CsCl (at 589 nm, 8-coordinated Cs) by measurement -> refractive index 1.642
CaB6O8(OH)4(H2O)3 (P21/c, at 589 nm, gowerite, least principal value) by measurement -> refractive index 1.485
InP by measurement -> refractive index 3.37
Li2B4O7 (at 1100 nm, tetragonal, along c, 293 K) by measurement -> refractive index 1.5422
K2Mg6(Al2Si6O20)F4 (at 589 nm, fluorophlogopite, greatest principal value) by measurement -> refractive index 1.549
ZrO2 (at 589 nm, baddeleyite, least principal value) by measurement -> refractive index 2.14
Y3Al5O12 (at 1030 nm, Yb-doped) by measurement -> refractive index 1.82
As20Ge20S60 (amorphous, film, at 632.8 nm, after light exposure, film under 100 nm thick) by measurement -> refractive index 2.28
Al2O3 (at 706.5 nm, ruby, ruby, 0.05 wt% Cr, in the basal plane, 295 K) by measurement -> refractive index 1.763
KI (at 486.1 nm) by measurement -> refractive index 1.6853
NaCaAlF6(H2O) (at 589 nm, thomsenolite, monoclinic) by measurement -> refractive index 1.414
Y3Al5O12 (ceramic, at 680 nm, 1.0 at% Nd-doped, transparent ceramic) by measurement -> refractive index 1.829